Experimental results

## BaFe10Mn2O19 (hexaferrite, 2b site, relative to alpha-Fe, for Fe, 80 K)
Measured results
isomer shift: 0.35 mm/s

## Fe0.9O (against metallic Fe; Fe2+ site B, for Fe, 203 K)
Measured results
isomer shift: 0.93 mm/s

## YbIn3 (relative to YbAl2, for Yb, 4.2 K)
Measured results
isomer shift: -0.13 mm/s

## EuO (151Eu, Eu2+, against Eu2O3, for Eu, 298 K)
Measured results
isomer shift: -11.87 mm/s

## (Y0.85Ca0.15)(SrBa)Cu2.49Fe0.01(BO3)0.50O5.50 (P4/mmm, polycrystal, vs metallic Fe at RT; species D, tetrahedral Cu(1) site, for Fe, 298 K)
Measured results
isomer shift: -0.126 mm/s

## K2WS4 (against W metal at 10 K, 100.1 keV transition, for W, 10 K)
Measured results
isomer shift: -0.009 mm/s

## ICl (129I, relative to ZnTe; at liquid nitrogen temperature, for I)
Measured results
isomer shift: 1.73 mm/s

## KMg2.6Fe0.6Al0.8Si3O10(OH)2 (mica, against Fe metal; octahedral Fe2+, 38% of area, for Fe, 298 K)
Measured results
isomer shift: 1.12 mm/s

## YbCl3 (170Yb, against YbAl2, for Yb, 4.2 K)
Measured results
isomer shift: 0.11 mm/s

## Fe0.5NbS2 (relative to Fe metal, for Fe, 78 K)
Measured results
isomer shift: 0.86 mm/s

## YBa4Cu2.95Fe0.05O8.5 (1-4-3, vs bcc Fe at room temperature; doublet B; vacuum-annealed at 700 C, oxygen content nominal, for Fe, 298 K)
Measured results
isomer shift: 0.351 mm/s

## KICl4 (against ZnTe, 127I scale, for I)
Measured results
isomer shift: -1.3 mm/s

## Al2O3 (corundum, Fe2+ dopant in Al2O3, relative to Fe foil, for Fe)
Measured results
isomer shift: 1.05 mm/s

## Y2FeNbO7 (powder, distorted pyrochlore, relative to alpha-Fe; magnetic sextet, one of three Fe sites, for Fe, 298 K)
Measured results
isomer shift: 0.27 mm/s

## Fe2F5(H2O)2 (relative to iron metal; Fe(III) site, FeF6, for Fe, 295 K)
Measured results
isomer shift: 0.44 mm/s

## EuHPO4 (151Eu, Eu2+, against Eu2O3, for Eu, 298 K)
Measured results
isomer shift: -13.71 mm/s